| compound | magnetic order, lab-measured |
|---|---|
| Ca2Ru0.97Mn0.03O4 (zero applied current) | antiferromagnetic |
| YbAs (Fm-3m, NaCl type, type III ordering) | antiferromagnetic |
| ErY2Co11B4 (low field; metamagnetic transition to ferromagnetic near 20 T, 4 K) | ferrimagnetic |
| EuCrO3 (Pnma) | antiferromagnetic |